Experiments find that Co2SiO4 (Imma, beta (modified spinel), mean, M1 octahedron, for Co-O) has a bond length of 2.106 Å.
Experiments find that Eu (Im-3m, A2 (bcc), for Eu-Eu, 298 K) has a bond length of 3.969 Å.
Experiments find that As2O3 (monoclinic, for As-O) has a bond length of 1.8 Å.
Experiments find that CdPd(CN)6 (for Pd-C) has a bond length of 2.05 Å.
Experiments find that (I3)(AsF6) (average within the cation, for I-I) has a bond length of 2.665 Å.
Experiments find that BaAg2SnSe4 (I222, shorter of two Ba-Se distances, for Ba-Se) has a bond length of 3.41 Å.
Experiments find that PuNi2 (Fd-3m, Cu2Mg type, for Pu-Pu) has a bond length of 3.092 Å.
Experiment gives Ca2ZnSi2O7 (P-421m, hardystonite, for Zn-O) a bond length of 1.94 Å.